Experimental results

compound, source, bond length [Å]
"PrBa2Cu3O7 (orthorhombic, Pr-O(2) bond, for Pr-O)", measured, 2.4327
"CuInO2 (delafossite, for Cu-O)", measured, 1.845
"USi (Pnma, orthorhombic, 7 Si neighbours of U, for U-Si)", measured, 2.98
"ScAs (Fm-3m, NaCl type (B1), for Sc-As)", measured, 2.74
"AlOOH (γ, boehmite, for Al-O)", measured, 1.87
"KZr2(PO4)3 (R-3c, for K-O)", measured, 2.81
"Sm2O3 (type-B (monoclinic), mean of nearest O, excluding capping seventh O, for Sm-O)", measured, 2.39
Rb2MgF4 (for Mg-F), measured, 2.01
"TmFeO3 (Pnma, powder, orthorhombic perovskite, Pbnm setting, shortest Fe-O, to O(2), for Fe-O)", measured, 2.001
"TiO2 (P42/mnm, rutile, for Ti-O)", measured, 1.949
"Cu (fcc, for Cu-Cu)", measured, 2.557
"CeCo4B (P6/mmm, CeCo4B type, for Co-B)", measured, 2.07
"CuS (P63/mmc, covellite, three-coordinated Cu(1) site, for Cu-S)", measured, 2.195
"ErBa2Cu3O6.99 (Pmmm, orthorhombic, Ba-O(1), for Ba-O)", measured, 2.733
"Y0.8Pr0.2Ba2Cu3O7 (orthorhombic, Cu(1)-O(1) bond, for Cu-O)", measured, 1.8498
"In2O3 (Ia-3, bixbyite, In2 site, middle of three distances, for In-O)", measured, 2.19
"V6O11 (Magnéli, metallic phase, V5-V5 sites, metallic phase, for V-V, 298 K)", measured, 2.8
CaS (for Ca-S), measured, 2.845
"NiNb3S6 (P6322, ordered 2s-NbS2 type, for Ni-S)", measured, 2.39
"Mn3Al2Si3O12 (Ia-3d, spessartine, mean over SiO4 tetrahedron, for Si-O)", measured, 1.636
"Yb5Co4Ge10 (P4/mbm, Sc5Co4Si10 type, Yb2-Ge1 sites, shortest Yb-Ge, for Yb-Ge, 296 K)", measured, 2.8217
"As4S3 (dimorphite, for As-As)", measured, 2.45
"GaPO4 (P3121, low-quartz, two longer of four bonds, for Ga-O)", measured, 1.821
"KCl (Fm-3m, rocksalt, for K-Cl, 293 K)", measured, 3.147
"PbFCl (P4/nmm, PbFCl type, for Pb-Cl)", measured, 3.07
"CdMnO3 (perovskite, for Mn-O)", measured, 1.91
"Mn7(OH)8(AsO4)2 (allactite, Mn(3) site, to hydroxyl, shortest, for Mn-O)", measured, 2.086
"Sn (tetragonal, for Sn-Sn)", measured, 3.02
"Bi2Te3 (3 short bonds, for Bi-Te)", measured, 3.066
"V2O3 (R-3c, corundum, shortest V-V distance perpendicular to c, for V-V, in the basal plane)", measured, 2.88
"Bi2Se3 (R-3m, paraguanajuatite, to outer anion sheet, for Bi-Se)", measured, 2.89
"CuI (F-43m, zincblende, for Cu-I, 298 K)", measured, 2.62